As measured, Ag (from room-temperature isotropic elastic constants, elastic, 298 K) is found to have a Debye temperature of 214 K. Ga (orthorhombic) was studied experimentally, and its Debye temperature equals 320 K.